Pd₂HfIn is a metallic conductor, and has no bandgap. SrPd₂Bi₂ has no bandgap: it is a metal.